Values from experiment

Experiments find that Na8Al6Ge6O24Ge(OH)6(H2O)2 (P63, cancrinite) has a unit cell of a = 13.023 Å.
Experiment gives S7NH (orthorhombic) a unit cell of a = 7.55 Å, b = 7.86 Å, c = 13.08 Å.
Experiments find that Co (Fm-3m, fcc) has a unit cell of a = 3.554 Å.
Experiments find that BiZn0.5Ti0.5O3 (P4mm, tetragonal perovskite, synthesised at 6 GPa, metastable, 298 K) has a unit cell of a = 3.822 Å, c = 4.628 Å.
Experiment gives V5Ge3 (P63/mcm, D8_8 type, hot-pressed specimen with 40 at-% Ge) a unit cell of a = 7.273 Å, c = 4.958 Å.
Experiment gives Al2SiO5 (kyanite, 298 K) a unit cell of b = 7.847 Å.
Experiments find that KGa(BP2O7(OH)3) (monoclinic) has a unit cell of a = 10.863 Å, b = 8.162 Å, c = 9.305 Å.
Experiment gives Yb(OH)3 a unit cell of a = 6.2 Å, c = 3.47 Å.
Experiment gives ZnIn2Te4 (I-4, defect chalcopyrite, 298 K) a unit cell of a = 6.122 Å, c = 12.24 Å.
Experiment gives Y2Fe14B a unit cell of a = 8.76 Å, c = 12 Å.
Experiment gives Hg0.8Cr0.2Ba2CaCu2O6.1 (1212) a unit cell of a = 3.875 Å, c = 12.488 Å.
Experiment gives YbBr3(H2O)6 (monoclinic) a unit cell of a = 9.92 Å, b = 6.693 Å, c = 8.046 Å.
Experiments find that CaFeSi2O6 (hedenbergite) has a unit cell of a = 9.84 Å, b = 9.03 Å, c = 5.25 Å.
Experiments find that FeTaB (P-62m, ZrNiAl type) has a unit cell of a = 5.984 Å, c = 3.195 Å.
Experiments find that Ag4MnSb2S6 (samsonite) has a unit cell of a = 10.362 Å, b = 8.101 Å, c = 6.647 Å.
Experiments find that Fe1.2Cr0.8O3 (powder, γ (cubic), oxidised from 78 nm spinel) has a unit cell of a = 8.298 Å.
Experiments find that LaFeO3 (orthorhombic perovskite) has a unit cell of a = 5.556 Å, b = 5.563 Å, c = 7.854 Å.
Experiment gives LaWO0.6N2.4 (I-4, perovskite-related) a unit cell of a = 5.652 Å, c = 8.008 Å.
Experiment gives Cd3As2 (P42/nbc, α', tetragonal, 503 K) a unit cell of a = 12.685 Å, c = 25.489 Å.
Experiments find that SiC (P63mc, 4H, 298 K) has a unit cell of c = 10.061 Å.
Experiments find that La0.95Sr0.05FeO3 (powder, orthorhombic perovskite) has a unit cell of a = 5.555 Å, b = 7.845 Å, c = 5.553 Å.
Experiments find that CdI2 (α (C6)) has a unit cell of a = 4.24 Å, c = 6.835 Å.
Experiments find that SnGd3C (Pm-3m, cubic antiperovskite) has a unit cell of a = 4.93 Å.
Experiment gives Na2HPO4(H2O)7 (monoclinic) a unit cell of b = 11 Å.
Experiments find that AgBiS2 (Fm-3m, high-temperature phase, rock salt, 298 K) has a unit cell of a = 5.648 Å.
Experiments find that NaFe3Al6Si6B3O30F (R3m, buergerite) has a unit cell of a = 15.873 Å, c = 7.187 Å.
Experiment gives Ag4SiO4 a unit cell of a = 6.74 Å, b = 9.24 Å, c = 5.82 Å.
Experiments find that Pb8O4(OH)2(S2O3)3 (boojumite, orthorhombic) has a unit cell of a = 14.01 Å, b = 20.553 Å, c = 7.267 Å.
Experiment gives BaCdGaF7 (BaMnGaF7 type) a unit cell of a = 13.896 Å, b = 5.354 Å, c = 14.95 Å.
Experiments find that LiPb (Pm-3m, β, CsCl type, high-temperature form) has a unit cell of a = 3.529 Å.
Experiment gives CaMgSi2O6 (diopside (clinopyroxene)) a unit cell of a = 9.7 Å, b = 8.9 Å, c = 5.3 Å.
Experiments find that Sr(IO3)2(H2O) has a unit cell of a = 8.9 Å, b = 7.748 Å, c = 9.65 Å.